Experimental results

By experiment, one obtains for CdIn2S4 (spinel, 300 K) an elastic constant C44 of 25.7 GPa.